Measured properties

compound & method & refractive index \\
\hline
TiO2 (film, typical average film value) & experiment & 2.3 \\
ZrO2 (film, at 600 nm, monoclinic, polycrystalline film, average index) & experiment & 2.008 \\